Reported measurements

Pr2Pd3Ge5 (powder, U2Co3Si5 type) by measurement -> unit cell a = 10.135 Å, b = 12.091 Å, c = 6.136 Å
DyAl2 (Fd-3m, MgCu2 type) by measurement -> unit cell a = 7.835 Å
Mg2SiSe4 (orthorhombic) by measurement -> unit cell a = 13.27 Å, b = 7.84 Å, c = 6.22 Å
Cu9S5 (Fm-3m, digenite) by measurement -> unit cell a = 5.54 Å
W18O49 (monoclinic) by measurement -> unit cell a = 18.28 Å, c = 13.98 Å
K3CrO8 (K3CrO8 type) by measurement -> unit cell a = 6.71 Å, c = 7.62 Å
Fe9(PO4)4(OH)12 (laubmannite) by measurement -> unit cell a = 13.95 Å, b = 30.77 Å, c = 5.16 Å
CsTlI4 by measurement -> unit cell a = 7.311 Å, b = 18.704 Å, c = 8.477 Å
Ca(Cr0.5Ta0.5)O3 (perovskite, monoclinic) by measurement -> unit cell a = 3.85 Å, b = 3.85 Å, c = 3.85 Å
Cr2P6O18 by measurement -> unit cell a = 8.311 Å, b = 15.221 Å, c = 6.22 Å
Cu2CoGeSe4 (orthorhombic) by measurement -> unit cell b = 5.561 Å
SmTe (Fm-3m, film, rock salt) by measurement -> unit cell a = 6.6 Å
BaTiO3 (P4mm, tetragonal perovskite) by measurement -> unit cell a = 3.998 Å, c = 4.018 Å
Bi2Ru2O7 (Fd-3m, powder, pyrochlore, Bi- and O-deficient, refined occupancies Bi 0.934, O2 0.87) by measurement -> unit cell a = 10.29 Å
In2Te3 (F-43m, α, ordered zincblende superstructure) by measurement -> unit cell a = 18.5 Å
Cs4Th(MoO4)4 (tetragonal) by measurement -> unit cell a = 6.627 Å, c = 12.682 Å
Ga (orthorhombic, 293 K) by measurement -> unit cell a = 4.524 Å, b = 4.523 Å, c = 7.661 Å
Pr1.106Fe4B4 (P42/n, 298 K) by measurement -> unit cell a = 7.158 Å
SnS (herzenbergite, germanium sulfide type) by measurement -> unit cell a = 4.328 Å, b = 11.19 Å, c = 3.978 Å
YbMn2Ge2 (I4/mmm, CeAl2Ga2 type) by measurement -> unit cell a = 4.067 Å, c = 10.871 Å
Eu0.90B6 (Pm-3m, CaB6 type) by measurement -> unit cell a = 4.184 Å
Sm6Ga3.33S14 (Ce6Al3.33S14 type) by measurement -> unit cell a = 9.78 Å, c = 6.08 Å
NaMg2(OH)(SO3)2(H2O) by measurement -> unit cell a = 8.905 Å, b = 7.845 Å, c = 6.315 Å
V2O5 (orthorhombic) by measurement -> unit cell a = 11.503 Å, b = 4.369 Å, c = 3.557 Å
Cu2GeSe3 (I-42d, chalcopyrite) by measurement -> unit cell a = 5.58 Å, c = 10.96 Å
Ni3P (I-4) by measurement -> unit cell a = 8.952 Å, c = 4.388 Å
RbCrCl3 (α, hexagonal perovskite, 480 K) by measurement -> unit cell a = 7.11 Å, c = 6.238 Å
CaPd2 (Fd-3m, C15 Cu2Mg type) by measurement -> unit cell a = 7.665 Å
TeO2 (γ, orthorhombic, crystallised from pure TeO2 glass) by measurement -> unit cell c = 4.3 Å
Ni(ReO4)2 (P-3m1, trigonal) by measurement -> unit cell a = 5.669 Å, c = 6.144 Å
Ir0.26Mo0.74 (P42/mnm, D8b) by measurement -> unit cell a = 9.63 Å, c = 4.96 Å
CaNaBeSi2O6F (I-4, meliphanite) by measurement -> unit cell a = 10.516 Å, c = 9.887 Å